## Ba5Sb4 (Pnma, Gd5Si4 type, X-ray density)
Experimental results
density: 5.4 g/cm³

## PrSi2 (tetragonal, 298 K)
Experimental results
density: 5.5 g/cm³

## NaCa2Al4(CO3)4(OH)8Cl (P4/nmm, tunisite)
Experimental results
density: 2.5 g/cm³

## Na2Fe(SO4)2(OH)(H2O)3 (sideronatrite, calculated from X-ray cell)
Experimental results
density: 2.3 g/cm³

## KMgY(PO4)2 (I41/amd, powder, xenotime-type, directly measured density)
Experimental results
density: 3.9 g/cm³

## CuTe (Pmmn, vulcanite, calculated from X-ray cell)
Experimental results
density: 7.1 g/cm³

## CaS (Fm-3m, powder, NaCl type, 299 K)
Experimental results
density: 2.6 g/cm³

## MnB2 (P6/mmm, hexagonal)
Experimental results
density: 5.3 g/cm³